Experimental results

In the laboratory, Kr (solid, temperature approximate, close to 20 K, 20 K) shows a linear thermal expansion coefficient of 157 10⁻⁶/K.
In the laboratory, Al2O3 (ceramic, 99.7% alumina, bulk density 3.88 g/cm3, 293 to 1093 K) shows a linear thermal expansion coefficient of 8.3 10⁻⁶/K.
According to lab measurements, Cu (773 K) has a linear thermal expansion coefficient of 20 10⁻⁶/K.
In the laboratory, La0.90Sr0.10MnO3 (ceramic, rhombohedral, porous sintered body, 1173 K) shows a linear thermal expansion coefficient of 12 10⁻⁶/K.
In the laboratory, TlCl (Pm-3m, CsCl type) shows a linear thermal expansion coefficient of 56 10⁻⁶/K.
According to lab measurements, AlN (hexagonal, whisker) has a linear thermal expansion coefficient of 4 10⁻⁶/K.
According to lab measurements, Al2TiO5 (pseudobrookite, along c, 293 to 1273 K) has a linear thermal expansion coefficient of -2.6 10⁻⁶/K.
According to lab measurements, W (180 K) has a linear thermal expansion coefficient of 3.7 10⁻⁶/K.
In the laboratory, Fe (bcc, room temperature or 0-100 C mean) shows a linear thermal expansion coefficient of 12 10⁻⁶/K.
According to lab measurements, W (approximate) has a linear thermal expansion coefficient of 4.6 10⁻⁶/K.
In the laboratory, Zn (rolled) shows a linear thermal expansion coefficient of 30 10⁻⁶/K.
In the laboratory, CaTiO3 (298 to 773 K) shows a linear thermal expansion coefficient of 13 10⁻⁶/K.
According to lab measurements, Cr5B3 (I4/mcm, Cr5B3 type) has a linear thermal expansion coefficient of 14 10⁻⁶/K.
In the laboratory, C (graphite, along c, 293 to 810 K) shows a linear thermal expansion coefficient of 30 10⁻⁶/K.
According to lab measurements, Yb2W3O12 (orthorhombic, along a, 323 to 973 K) has a linear thermal expansion coefficient of -1.4 10⁻⁶/K.
According to lab measurements, CO2 (solid, 73 K) has a linear thermal expansion coefficient of 124 10⁻⁶/K.
In the laboratory, LaCrO3 (513 to 1273 K) shows a linear thermal expansion coefficient of 9.2 10⁻⁶/K.
In the laboratory, H2O (ordinary hexagonal ice, 273 K) shows a linear thermal expansion coefficient of 50 10⁻⁶/K.
According to lab measurements, Ga (average over axes, 250 K) has a linear thermal expansion coefficient of 19 10⁻⁶/K.
According to lab measurements, Fe (α, 298 to 1173 K) has a linear thermal expansion coefficient of 15 10⁻⁶/K.
According to lab measurements, Al2O3 (ceramic, α, 99.5% alumina, commercial sintered ceramic, 298 to 773 K) has a linear thermal expansion coefficient of 7.6 10⁻⁶/K.
According to lab measurements, Cs2CuCl4 (along b, 275 K) has a linear thermal expansion coefficient of 54 10⁻⁶/K.
According to lab measurements, Tl0.8Co3FeSb12 (Im-3, skutterudite, 180 to 300 K) has a linear thermal expansion coefficient of 9.5 10⁻⁶/K.
In the laboratory, PrB6 (true coefficient, from linear fit in T over 273-973 K, 293 K) shows a linear thermal expansion coefficient of 7 10⁻⁶/K.